NdFeO3's band gap is around 2.06 eV. The valence and conduction bands of SrBi2Nb2O9 are separated by 3.43 eV.